Values from experiment

formula, source, static permittivity
"Pb(Zn0.31Nb0.62Ti0.07)O3 (free (constant stress), along poling direction)", experimental, 3180
"Pb0.88La0.12(Zr0.7Ti0.3)0.97O3 (ceramic, fired at 1370 C, after 4 kV/mm DC treatment, 298 K)", experimental, 2893